Experimental results

According to lab measurements, AlN (P63mc, wurtzite, derived from free exciton transition energies, 298 K) has a spin-orbit splitting of the valence band of 14 meV.

According to lab measurements, CuInSe2 (77 K) has a spin-orbit splitting of the valence band of 230 meV.

In the laboratory, SiC (P63mc, 6H) shows a spin-orbit splitting of the valence band of 7 meV.

According to lab measurements, ZnS (P63mc, wurtzite, spin-orbit parameter, crystal field separate) has a spin-orbit splitting of the valence band of 92 meV.